BeO (same value parallel and perpendicular to c, for Be, 1773 to 2273 K) by measurement -> activation energy of diffusion 53 kcal/mol
NaCl (for Cl, 773 to 1023 K) by measurement -> activation energy of diffusion 49 kcal/mol
SiO2 (amorphous, fused silica, Ilmenau silica glass, homogeneous region, for Na, 1473 to 1673 K) by measurement -> activation energy of diffusion 3.6 kcal/mol
Zr (polycrystal, β, for Mo, 1173 to 1473 K) by measurement -> activation energy of diffusion 44 kcal/mol
UO2 (Fm-3m, fluorite, lattice diffusion, short-circuit and surface artifacts excluded, for U) by measurement -> activation energy of diffusion 130 kcal/mol
Tl (for Tl) by measurement -> activation energy of diffusion 20 kcal/mol
W (for Re, 2939 to 3501 K) by measurement -> activation energy of diffusion 163 kcal/mol
Nb0.03U0.97 (γ, chemical interdiffusion, for Nb, 966 to 1298 K) by measurement -> activation energy of diffusion 30 kcal/mol
Ni0.9037Ti0.0963 (polycrystal, for Ni, 1202 to 1501 K) by measurement -> activation energy of diffusion 71 kcal/mol
GaSb (F-43m, zinc blende, for Sb, 931 to 973 K) by measurement -> activation energy of diffusion 79 kcal/mol
Pb (self-diffusion, for Pb) by measurement -> activation energy of diffusion 28 kcal/mol
Th (chemical diffusion, for H, 573 to 1173 K) by measurement -> activation energy of diffusion 9.8 kcal/mol
MgO (for Mg, 1273 to 2673 K) by measurement -> activation energy of diffusion 64 kcal/mol
Cr (chemical diffusion, 1 atm N2, 0% Ti, for N, 1273 to 1673 K) by measurement -> activation energy of diffusion 28 kcal/mol
C (for Th, along c, 2073 to 2473 K) by measurement -> activation energy of diffusion 115 kcal/mol
Fe (polycrystal, γ, for Pt, 1233 to 1533 K) by measurement -> activation energy of diffusion 71 kcal/mol